Li2Nd2Ti3O10's band gap is 3.65 eV.

Nd2S3 is a semiconductor whose band gap is 2.65 eV.